In the laboratory, Pr0.6Ca0.4MnO3 (CE-type ordering; canted below about 40 K) shows a Néel temperature of 170 K. In the laboratory, TbRhSn (Fe2P type) shows a Néel temperature of 18.4 K.